Researchers measured HoB4 (powder) and found that its Curie-Weiss temperature is -14 K. Researchers measured TbIr4B4 (P42/n, NdCo4B4 type) and found that its Curie-Weiss temperature is 6 K.